NdGaO3 (Pnma, GdFeO3-type perovskite, isothermal, from high-pressure compression) by measurement -> bulk modulus 177 GPa
Si3N4 (ceramic, β, isotropic polycrystal) by measurement -> bulk modulus 220 GPa
TiBe12 (I4/mmm, D2b) by measurement -> bulk modulus 117 GPa
Fe2SiO4 (isothermal, 500 K) by measurement -> bulk modulus 131.7 GPa
CaMgSi2O6 (C2/c, diopside, 298 K) by measurement -> bulk modulus 104.1 GPa
NaAlSi3O8 (P-1, low albite, isothermal, 298 K) by measurement -> bulk modulus 57.6 GPa
Mn2SiO4 (adiabatic, isotropic average, 700 K) by measurement -> bulk modulus 121.1 GPa
Tl (isothermal, 298 K) by measurement -> bulk modulus 35.9 GPa
KF (Fm-3m, rocksalt, 293 K) by measurement -> bulk modulus 30.5 GPa
Fe3O4 (powder, magnetite, isothermal, pressure derivative assumed 4) by measurement -> bulk modulus 183 GPa
PbTe (Fm-3m, rocksalt, 298 K) by measurement -> bulk modulus 45.6 GPa
RbBr (Fm-3m, rock salt, adiabatic, from single-crystal elastic constants, 300 K) by measurement -> bulk modulus 13.79 GPa
Ba6Dy2Al4O15 (ceramic, about 96% dense ceramic, 298 K) by measurement -> bulk modulus 61.5 GPa
KAlSi3O8 (hollandite-I (liebermannite), K' = 4, 298 K) by measurement -> bulk modulus 201.4 GPa
GaAs (F-43m, zincblende, 300 K) by measurement -> bulk modulus 75.5 GPa
NH4ClO4 (orthorhombic, second-order Birch-Murnaghan fit, pressure derivative fixed at 4, 298 K) by measurement -> bulk modulus 20.3 GPa
Ni (magnetically saturated, from single-crystal elastic constants) by measurement -> bulk modulus 190 GPa
NH4Cl (solid, 230 K) by measurement -> bulk modulus 21.9 GPa
Ta (298 K) by measurement -> bulk modulus 190 GPa
MnTiO3 (R3c, LiNbO3 structure (MnTiO3 II), isothermal) by measurement -> bulk modulus 158 GPa
CaCO3 by measurement -> bulk modulus 71 GPa
Ir (isothermal, 298 K) by measurement -> bulk modulus 355 GPa
C60 (sc, below the 261 K transition) by measurement -> bulk modulus 8.8 GPa
GaAs (average of literature values, 300 K) by measurement -> bulk modulus 75.5 GPa